Experimental results

Al2O3(H2O)3 (α-Al2O3·3H2O, 298 K) by measurement -> formation enthalpy -613 kcal/mol
ErCl3(H2O)6 (298 K) by measurement -> formation enthalpy -679 kcal/mol
FeCl3 (molysite) by measurement -> formation enthalpy -96 kcal/mol
Ca(OCl)2 (298 K) by measurement -> formation enthalpy -179 kcal/mol
SnBr4 (298 K) by measurement -> formation enthalpy -97 kcal/mol
Ga2O3 (298 K) by measurement -> formation enthalpy -256 kcal/mol
BiF3 (298 K) by measurement -> formation enthalpy -218 kcal/mol
UO2 (298 K) by measurement -> formation enthalpy -257 kcal/mol
CoS (hexagonal, 298 K) by measurement -> formation enthalpy -20 kcal/mol
CdSeO4(H2O)1 (298 K) by measurement -> formation enthalpy -225 kcal/mol
ZnSb (298 K) by measurement -> formation enthalpy -4.6 kcal/mol
NbN (hexagonal, 298 K) by measurement -> formation enthalpy -56 kcal/mol
Ni(IO3)2(H2O)2 (I, 298 K) by measurement -> formation enthalpy -265 kcal/mol
Ni3P (298 K) by measurement -> formation enthalpy -50 kcal/mol
CuSO4 (chalcocyanite) by measurement -> formation enthalpy -184 kcal/mol
PbO (red, tetragonal, 298 K) by measurement -> formation enthalpy -52 kcal/mol